Measured properties

In the laboratory, Au (0 K) shows a cohesive energy of 3.8 eV per atom.